composition	activation energy of diffusion (measured) [eV]
GaAs (for S)	1.9
InAs (for S)	2.2
Si (interstitial diffusion, fit to combined high- and low-temperature data, for Mn, 293 to 1473 K)	0.7
Si (annealed in N2 atmosphere, for P, 1083 to 1373 K)	2.7
Fe (Fm-3m, γ, for C)	1.3
Cu (monovacancy contribution only, referred to 400 K, for Cu)	2.1
PbTe (1e+17 carriers per cm³, p-type, for Sb)	1.5
Si (intrinsic, total tracer self-diffusion, for Si)	4.8